Experimental results

Task: give the experimental result for GaSb.
Answer: bulk modulus 57.92 GPa

Task: give the experimental result for Sc (hexagonal).
Answer: bulk modulus 56.6 GPa

Task: give the experimental result for LiCl (Fm-3m, rocksalt, isothermal, from compiled elastic constants, 298 K).
Answer: bulk modulus 29.59 GPa

Task: give the experimental result for Cd (from single-crystal elastic constants).
Answer: bulk modulus 50.3 GPa

Task: give the experimental result for SnO2 (cassiterite, isothermal, pressure derivative assumed 4).
Answer: bulk modulus 224 GPa

Q: What bulk modulus has been measured for MgO (isothermal, K' fixed at 4.0)?
A: 153 GPa.

Task: give the experimental result for CaCO3 (calcite, isotropic polycrystal average).
Answer: bulk modulus 68.3 GPa

Task: give the experimental result for CaTiO3 (Pnma, GdFeO3-type perovskite, isothermal, from high-pressure compression).
Answer: bulk modulus 171 GPa

Q: What bulk modulus has been measured for K (isothermal, 304.7 K)?
A: 3.02 GPa.

Q: What bulk modulus has been measured for Cu (polycrystal, annealed, commercial purity)?
A: 138 GPa.

Task: give the experimental result for KCl0.832Br0.168 (adiabatic, 673 K).
Answer: bulk modulus 14.51 GPa

Q: What bulk modulus has been measured for Hf (polycrystal average from elastic constants)?
A: 108.5 GPa.

Q: What bulk modulus has been measured for V3Si (adiabatic, 298 K)?
A: 176.37 GPa.

Q: What bulk modulus has been measured for LaF3 (tysonite)?
A: 104.9 GPa.

Q: What bulk modulus has been measured for Fe (bcc)?
A: 162.5 GPa.

Q: What bulk modulus has been measured for Mg2SiO4 (spinel, 300 K)?
A: 184 GPa.

Task: give the experimental result for Os (P63/mmc, hcp).
Answer: bulk modulus 380 GPa

Task: give the experimental result for Ag (isothermal).
Answer: bulk modulus 103 GPa

Task: give the experimental result for AlAs (P63/mmc, NiAs type, high-pressure phase, extrapolated to zero pressure).
Answer: bulk modulus 73 GPa

Q: What bulk modulus has been measured for Mg (P63/mmc, hcp)?
A: 36.9 GPa.

Q: What bulk modulus has been measured for SiO2 (amorphous, fused silica, 298 K)?
A: 37 GPa.

Task: give the experimental result for LuFe2O4 (Pm, powder, M2 monoclinic Pm high-pressure form, high-pressure phase, extrapolated to zero pressure, 298 K).
Answer: bulk modulus 170 GPa

Q: What bulk modulus has been measured for Fe (Im-3m, bcc, adiabatic, 293 K)?
A: 170 GPa.

Q: What bulk modulus has been measured for Fe0.91Si0.09 (cubic, adiabatic, 298 K)?
A: 161.4 GPa.